When MnAl2O4 (Fd-3m, spinel) is measured, the unit cell is a = 8.277 Å.